Values from experiment

As measured, FeO(OH) (at 589 nm, lepidocrocite (γ), middle principal value) is found to have a refractive index of 2.2. CdS (P63mc, at 625 nm, hexagonal (greenockite), in the basal plane) was studied experimentally, and its refractive index equals 2.458. Ca(UO2)3(CO3)2O2(H2O)6 (at 589 nm, fontanite, middle principal value) was studied experimentally, and its refractive index equals 1.69. As measured, Gd(BrO3)3(H2O)9 (at 486 nm, hexagonal, in the basal plane) is found to have a refractive index of 1.614. BaSr2Mn2Si4O14 (at 589 nm, taikanite, greatest principal value) was studied experimentally, and its refractive index equals 1.814. Nd0.05Gd0.95Al3(BO3)4 (at 589.3 nm, in the basal plane, 338.5 K) was studied experimentally, and its refractive index equals 1.7764. As measured, Be3Al2Si6O18 (at 589 nm, beryl, natural deep violet-red gem, Utah, along c) is found to have a refractive index of 1.568. As measured, Al2O3 (at 405 nm, in the basal plane, 293 K) is found to have a refractive index of 1.7858. As measured, Au (at 400 nm, 298 K) is found to have a refractive index of 1.66. As measured, Ba(UO2)2(PO4)2(H2O)6 (at 589 nm, uranocircite, biaxial sample, least principal value) is found to have a refractive index of 1.61. As measured, SiO2 (at 750 nm, α-quartz, along c) is found to have a refractive index of 1.5484. As measured, BaCl2(H2O)2 (P21/c, at 589 nm, monoclinic, middle principal value) is found to have a refractive index of 1.646. As measured, Al2SiO5 (at 589 nm, kyanite, mean of highest and lowest indices) is found to have a refractive index of 1.725. Tb3Ga5O12 (at 830 nm, 300 K) was studied experimentally, and its refractive index equals 1.967. Al2SiO4F2 (at 486 nm, topaz, natural crystal, middle principal value) was studied experimentally, and its refractive index equals 1.6234. As measured, GaAs (at 600 nm, 300 K) is found to have a refractive index of 3.85. As measured, NaCl (high-frequency (electronic) value) is found to have a refractive index of 1.52. Na0.2Ca0.8Al1.8Si2.2O8 (at 589 nm, plagioclase (bytownite), low temperature modification, least principal value) was studied experimentally, and its refractive index equals 1.5671. As measured, Cu2(OH)3Cl (at 535 nm, atacamite, least principal value) is found to have a refractive index of 1.831. LiF (at 6000 nm) was studied experimentally, and its refractive index equals 1.2974. SiO2 (at 589.2 nm, α-cristobalite) was studied experimentally, and its refractive index equals 1.484. As measured, Nb0.5Ti0.5 (at 5000 nm, annealed) is found to have a refractive index of 9.68. SiC (at 488 nm) was studied experimentally, and its refractive index equals 2.698. As measured, CaMg2Cl6(H2O)12 (at 589 nm, tachhydrite, in the basal plane) is found to have a refractive index of 1.52.